Reported measurements

As measured, NaBSi2O5(OH)2 (searlesite) is found to have a unit cell of b = 7.066 Å.